Laboratory data

compound, source, birefringence
"Be3Al2(SiO3)6 (at 589 nm, beryl, natural gem, not pink variety)", measured, 0.006
"Mn2SiO4 (at 589 nm, tephroite)", measured, 0.047
"SiO2 (α-quartz, average value for the natural mineral)", measured, 0.009
CaAl2O4 (at 589 nm), measured, 0.02
"Mg(OH)2 (at 589 nm, brucite)", measured, 0.019
"SiO2 (at 589 nm, α-quartz)", measured, 0.009
LiNbO3 (at 450 nm), measured, 0.1
"BeMg3Al8O16 (at 589 nm, taaffeite)", measured, 0.005